{"formula": "Cr2Se3 (NiAs type with ordered Cr vacancies)", "source": "measured", "Néel temperature [K]": 43}
{"formula": "DyBa2Fe3O8 (P4/mmm, approximate, typical of the series)", "source": "measured", "Néel temperature [K]": 650}
{"formula": "MnO (susceptibility maximum)", "source": "measured", "Néel temperature [K]": 122}
{"formula": "Cr0.996Fe0.004", "source": "measured", "Néel temperature [K]": 298}
{"formula": "Tb2AgIn3", "source": "measured", "Néel temperature [K]": 42}
{"formula": "MnTe (hexagonal layered lattice of magnetic ions)", "source": "measured", "Néel temperature [K]": 307}
{"formula": "Cr0.98Mn0.02 (approximate)", "source": "measured", "Néel temperature [K]": 500}
{"formula": "Gd0.6Lu0.4", "source": "measured", "Néel temperature [K]": 192}